In the laboratory, Al (polycrystal, average high-angle boundaries, 723 K) shows a grain-boundary energy of 0.32 J/m². In the laboratory, Al (fcc, high-angle) shows a grain-boundary energy of 0.32 J/m². According to lab measurements, Fe (disordered grain boundary) has a grain-boundary energy of 0.78 J/m². In the laboratory, Ag (high-angle maximum versus misorientation, from measured ratio to surface energy, 1173 K) shows a grain-boundary energy of 0.46 J/m². In the laboratory, Sn (polycrystal, average high-angle boundaries, 496 K) shows a grain-boundary energy of 0.16 J/m². In the laboratory, Cu (high-angle) shows a grain-boundary energy of 0.6 J/m². In the laboratory, Cu (coherent twin boundary, 1223 K) shows a grain-boundary energy of 0.021 J/m². According to lab measurements, Fe0.942Si0.058 (polycrystal, average high-angle boundaries, 1373 K) has a grain-boundary energy of 0.62 J/m².